Mercury chromium selenide (HgCr2Se4) is a semiconductor whose band gap is 0.84 eV.

The band gap in strontium chromate amounts to about 2.44 eV.